Values from experiment

- Fe (δ, self-diffusion, for Fe): activation energy of diffusion (lab-measured) 2.4848 eV
- Pd (dilute hydrogen isotope in solid Pd, for T, 289 to 323 K): activation energy of diffusion (lab-measured) 0.2697 eV
- Si (intrinsic diffusion, for B): activation energy of diffusion (lab-measured) 3.46 eV
- Si (for B, along [111], 1223 to 1548 K): activation energy of diffusion (lab-measured) 3.69 eV